Values from experiment

formula	refractive index (measured)
K2CO3 (at 589 nm, monoclinic, least principal value)	1.4
Na2TiF6 (at 589 nm, hexagonal, along c)	1.4
CaMgSi2O6 (at 589 nm, diopside, single listed value)	1.7
Na0.63Ca0.37Al1.37Si2.63O8 (at 589 nm, andesine, greatest principal value)	1.6
InAs (at 688.8 nm)	3.9
Rb2Zn(SO4)2(H2O)6 (at 434 nm, monoclinic, least principal value)	1.5
BaSi3Al2O10(H2O)4 (at 589 nm, edingtonite, orthorhombic, least principal value)	1.5
Cu(UO2)2(AsO4)2(H2O)12 (P4/nnc, at 589 nm, zeunerite, in the basal plane)	1.6
Tl2Mg(SO4)2(H2O)6 (at 589 nm, Tutton's salt, least principal value)	1.6
SnO2 (at photon energy near the band gap, 298 K)	2.3
K2H(IO3)2Cl (at 530 nm, along a, 298 K)	1.7
Cr (at 2296 nm)	3.9
Ca(OH)2 (at 589 nm, portlandite)	1.6
Ca0.18Mg1.82Si2O6 (at 589 nm, clinopyroxene, least principal value)	1.7
Li2B4O7 (at 632.82 nm, in the basal plane, 298 K)	1.6
Na10Fe2Si8O24 (at 589 nm, hexagonal, in the basal plane)	1.6
Te (zero-frequency limit, electronic part only, 298 K)	5.3
NH4H2PO4 (at 500 nm, in the basal plane)	1.5
LiNbO3 (at 1000 nm, along c)	2.2
CaAl2Si2O8 (at 589 nm, biaxial negative form, greatest principal value)	1.6
Sr2B11O16(OH)5(H2O) (at 589 nm, veatchite-A, middle principal value)	1.6
LiGaO2 (at 500 nm, greatest principal value)	1.8
CaHPO4 (at 589 nm, greatest principal value)	1.6
Na5P3O10 (at 589 nm, middle principal value)	1.5